ZnLu2S4 (olivine type, along b) | lab-measured | unit cell b = 7.658 Å
Ca11Si4B2O22 | lab-measured | unit cell a = 10.65 Å, b = 55.43 Å, c = 6.89 Å